Laboratory data

| composition | microindentation hardness [kgf/mm²], measured |
|---|---|
| Mo2B5 (load 50 g) | 2350 |
| HfC | 2700 |